Values from experiment

Researchers measured K3Pd(SO3)2HCl2 (Cmc21, orthorhombic) and found that its density is 2.757 g/cm³.

When Al2O3 (ceramic, corundum, 298 K) is measured, the density is 4 g/cm³.

Researchers measured CaHAsO4(H2O) (haidingerite) and found that its density is 2.95 g/cm³.

Researchers measured Mg3SiO4F2 (Pnma, norbergite, 298 K) and found that its density is 3.194 g/cm³.

When Ba(Tl0.5Ta0.5)O3 (perovskite-type) is measured, the density is 8.409 g/cm³.

Researchers measured Ca5(PO4)3Cl (chlorapatite, monoclinic, natural mineral, minor F and OH) and found that its density is 3.181 g/cm³.

When NiTe (P63/mmc, powder, NiAs type, X-ray density) is measured, the density is 8.37 g/cm³.

When Be3Al2Si6O18 (beryl, emerald, average figure) is measured, the density is 2.71 g/cm³.

Researchers measured Mn4Mg(AsO4)2(OH)4(H2O)4 (P21/c, akrochordite, calculated from X-ray cell) and found that its density is 3.29 g/cm³.

When CaMgSi2O6 (298 K) is measured, the density is 3.277 g/cm³.

When CsCeGeS4 (orthorhombic, X-ray density) is measured, the density is 3.954 g/cm³.

When Pb2(TeO3)(SO4) (adanite, monoclinic, calculated from X-ray cell) is measured, the density is 6.643 g/cm³.

When CuBr2 (monoclinic, 293 K) is measured, the density is 4.71 g/cm³.

Researchers measured Cu2GeTe3 (cubic, X-ray density from measured cell) and found that its density is 6.11 g/cm³.

Researchers measured Ca3Al2(SiO4)3 (garnet (grossularite)) and found that its density is 3.63 g/cm³.

When MnFe2O4 (X-ray density) is measured, the density is 4.997 g/cm³.

Researchers measured FeS2 (Pa-3, pyrite, natural mineral, specific gravity) and found that its density is 5.018 g/cm³.

Researchers measured U (theoretical (full) density) and found that its density is 19 g/cm³.

Researchers measured Se (α, monoclinic) and found that its density is 4.46 g/cm³.

When Zn (printed as specific gravity) is measured, the density is 7.14 g/cm³.

Researchers measured Cd (hexagonal) and found that its density is 8.648 g/cm³.

When Al2SiO5 (P-1, kyanite, 298 K) is measured, the density is 3.674 g/cm³.

Researchers measured LiYbF4 (I41/a, scheelite) and found that its density is 6.08 g/cm³.

When Ni2Si is measured, the density is 7.44 g/cm³.

Researchers measured Ag2BaGeSe4 (orthorhombic) and found that its density is 5.687 g/cm³.

When Lu3Al5O12 (Ia-3d, garnet, Pr-doped scintillator) is measured, the density is 6.7 g/cm³.

When W (fibre or wire) is measured, the density is 19 g/cm³.

Researchers measured C (Fd-3m, diamond, type IIb, 298 K) and found that its density is 3.5151 g/cm³.

Researchers measured B2O3 (amorphous, vitreous) and found that its density is 1.81 g/cm³.

Researchers measured Cu (Fm-3m, fcc (A1), 293 K) and found that its density is 8.932 g/cm³.

When PbCO3 (Pnma, cerussite) is measured, the density is 6.552 g/cm³.

Researchers measured K2Ti(IO3)6 (R-3, calculated from X-ray cell) and found that its density is 4.69 g/cm³.